Measurements on Li1.4Al0.4Ti1.6(PO4)3 (ceramic, NASICON-type, spark plasma sintered, for Li) yield an activation energy of ionic conduction of 0.25 eV.
By experiment, one obtains for Li3.833Sn0.833As0.166S4 (thio-LISICON analogue, for Li) an activation energy of ionic conduction of 0.21 eV.
By experiment, one obtains for Ce0.9Gd0.1Mn0.01O2 (Fm-3m, ceramic, fluorite, bulk (grain) conduction, in air, oxygen-deficient O2-delta, for O, 673 to 1073 K) an activation energy of ionic conduction of 0.97 eV.
Measurements on Li6PS5Br (polycrystal, solution-synthesised, dried at 150 C, unsintered, for Li) yield an activation energy of ionic conduction of 0.445 eV.
Measurements on LiI (extrinsic, low-temperature range, 303 to 423 K) yield an activation energy of ionic conduction of 0.3645 eV.
Measurements on Y0.2Ce0.8O1.9 (for O, 1123 to 1273 K) yield an activation energy of ionic conduction of 0.68 eV.
Measurements on Ag4I2WO4 (polycrystal, high-temperature phase, above about 432 K, pellet pressed at 4 ton/cm2, from sigma T, for Ag) yield an activation energy of ionic conduction of 0.08 eV.
By experiment, one obtains for LiTaO3 (amorphous, glass, for Li, 298 to 573 K) an activation energy of ionic conduction of 0.38 eV.
By experiment, one obtains for Ce0.8Sm0.12Ca0.08O1.86 (ceramic, total conductivity in air, oxygen content nominal, for O, 623 to 873 K) an activation energy of ionic conduction of 0.92 eV.
Measurements on AgI (β, for Ag, 398 to 417.6 K) yield an activation energy of ionic conduction of 0.8324 eV.
By experiment, one obtains for Cu2HgI4 (powder, α, 340 to 353 K) an activation energy of ionic conduction of 0.59 eV.
By experiment, one obtains for Th0.92Ca0.08O1.92 (ceramic, fluorite, total conductivity in air, above 1100 C, for O) an activation energy of ionic conduction of 1.06 eV.